Experimental results

When KIO2F2 (at 1064 nm, greatest principal value) is measured, the refractive index is 1.6.
When MgO (ceramic, sintered infrared optical material) is measured, the refractive index is 1.7.
Researchers measured ZnO (P63mc, at 589 nm, zincite, natural mineral, often Mn-bearing, in the basal plane) and found that its refractive index is 2.
When LiNbO3 (at 600 nm, rhombohedral, along c, 298 K) is measured, the refractive index is 2.2.
When InSb (at 633 nm) is measured, the refractive index is 4.3.
When TiO2 (I41/amd, at 589 nm, anatase) is measured, the refractive index is 2.6.
When BaFe3(AsO4)2(OH)5(H2O) (at 589 nm, dussertite, Mapimi material, along c) is measured, the refractive index is 1.8.
When (CdSO4)3(H2O)8 (at 589 nm, monoclinic, only one index listed) is measured, the refractive index is 1.6.
Researchers measured Co(NO3)2(H2O)6 (at 589 nm, least principal value) and found that its refractive index is 1.4.
When CaMgSi2O6 (at 589 nm, diopside, middle principal value) is measured, the refractive index is 1.7.
When AlO(OH) (at 589 nm, boehmite, single listed value) is measured, the refractive index is 1.6.
When Al2O3 (at 589 nm, corundum, synthetic, vanadium-doped, in the basal plane) is measured, the refractive index is 1.8.